{"formula": "Ca2(BN2)Cl (orthorhombic)", "source": "experimental", "unit cell": "c = 9 Å"}
{"formula": "Th (β, high-temperature phase, 1623-2023 K)", "source": "experimental", "unit cell": "a = 4.11 Å"}
{"formula": "SmH3 (Fm-3m, BiF3 type)", "source": "experimental", "unit cell": "a = 5.37 Å"}
{"formula": "Pr1.105Fe4B4 (298 K)", "source": "experimental", "unit cell": "a = 7.13 Å"}
{"formula": "Ca2(HPO4)(SO4)(H2O)4 (ardealite)", "source": "experimental", "unit cell": "a = 5.73 Å, b = 30.95 Å, c = 6.26 Å"}
{"formula": "PI3 (P63)", "source": "experimental", "unit cell": "a = 7.13 Å, c = 7.41 Å"}
{"formula": "Al0.18In0.82N (P63mc, film, wurtzite)", "source": "experimental", "unit cell": "a = 3.48 Å, c = 5.59 Å"}
{"formula": "Eu2(SO4)3(H2O)8 (monoclinic)", "source": "experimental", "unit cell": "a = 18.25 Å, b = 6.74 Å, c = 13.49 Å"}
{"formula": "FeV2O4 (Fd-3m, H1_1 (spinel type))", "source": "experimental", "unit cell": "a = 8.49 Å"}
{"formula": "CuCrO2 (R-3m, mcconnellite, delafossite type)", "source": "experimental", "unit cell": "a = 2.98 Å, c = 17.16 Å"}
{"formula": "U (Im-3m, γ, bcc)", "source": "experimental", "unit cell": "a = 3.52 Å"}
{"formula": "Mg5Ca(CO3)(PO4)3(OH) (heneuite)", "source": "experimental", "unit cell": "a = 6.31 Å, b = 10.84 Å, c = 8.67 Å"}
{"formula": "NiInGaO4 (Fd-3m, spinel)", "source": "experimental", "unit cell": "a = 8.56 Å"}
{"formula": "Rb2FeF5 (Rb2CrF5 type)", "source": "experimental", "unit cell": "a = 7.53 Å, b = 5.78 Å, c = 11.98 Å"}
{"formula": "Cu2MnSn3S8 (cubic)", "source": "experimental", "unit cell": "a = 10.42 Å"}
{"formula": "Cu2S (chalcocite, orthorhombic)", "source": "experimental", "unit cell": "a = 11.88 Å, b = 27.32 Å, c = 13.49 Å"}
{"formula": "Sr(Mg0.5U0.5)O3 (Fm-3m, (NH4)3FeF6 type)", "source": "experimental", "unit cell": "a = 8.19 Å"}
{"formula": "La2Rh5B4", "source": "experimental", "unit cell": "a = 5.51 Å, b = 9.96 Å, c = 11.34 Å"}
{"formula": "La9SmSi6O27 (P63/m, ceramic, apatite)", "source": "experimental", "unit cell": "a = 9.69 Å, c = 7.16 Å"}
{"formula": "AgReO4 (I41/a, H0_4 type)", "source": "experimental", "unit cell": "a = 5.36 Å"}
{"formula": "CsPbBi3Se6 (β, hexagonal)", "source": "experimental", "unit cell": "a = 4.21 Å, c = 25.22 Å"}
{"formula": "Ta2O5 (β, orthorhombic, small subcell)", "source": "experimental", "unit cell": "b = 3.66 Å"}
{"formula": "Fe2N (ξ, orthorhombic)", "source": "experimental", "unit cell": "c = 4.42 Å"}
{"formula": "(Sn0.58Bi0.42Se)1.157VSe2 (film, misfit layer, VSe2 sublattice)", "source": "experimental", "unit cell": "a = 3.47 Å"}